Experimental results

- Al2O3 (ceramic, α (corundum), 99.5% pure alumina): density (measured) 3.97 g/cm³
- Hg2(NO3)2(H2O)2: density (measured) 4.78 g/cm³
- Co2TiO4 (cubic, 298 K): density (measured) 5.1 g/cm³
- SiO2 (amorphous, quartz glass, glass fibre, purity at least 99.9%): density (measured) 2.2 g/cm³
- P4O3S6 (P21/m, monoclinic): density (measured) 2.13 g/cm³
- SiC (α (hexagonal)): density (measured) 3.22 g/cm³
- PbSnS2 (teallite): density (measured) 6.501 g/cm³
- Ti5Si3 (hexagonal): density (measured) 4.31 g/cm³
- Cd (at STP): density (measured) 8.65 g/cm³
- Pb2CuCl2(OH)4 (diaboleite): density (measured) 5.48 g/cm³
- Cu0.528Zn0.472 (741 K): density (measured) 8.068 g/cm³
- NiSe1.25 (monoclinic, distorted NiAs type, 293 K): density (measured) 7.027 g/cm³
- CaCuAlSi2O6(OH)3 (C2/m, papagoite, measured specific gravity): density (measured) 3.25 g/cm³
- Ga2S3 (α, monoclinic): density (measured) 3.74 g/cm³
- FeSbS (P21/c, arsenopyrite type, 298 K): density (measured) 6.95 g/cm³
- NaAlSi3O8 (albite, specific gravity): density (measured) 2.64 g/cm³